Values from experiment

compound	standard entropy (lab-measured) [J/(mol K)]
S (rhombic α, 298 K)	31.9